Values from experiment

By experiment, one obtains for NH4Cl (solid, mean, range spans the -30.6 C transition, 195 to 292 K) a volume thermal expansion coefficient of 280 10⁻⁶/K. By experiment, one obtains for CuI (293 to 423 K) a volume thermal expansion coefficient of 67 10⁻⁶/K. By experiment, one obtains for RbBr (Fm-3m, B1, 194 to 273 K) a volume thermal expansion coefficient of 104 10⁻⁶/K. By experiment, one obtains for NaI (89 to 194 K) a volume thermal expansion coefficient of 123 10⁻⁶/K.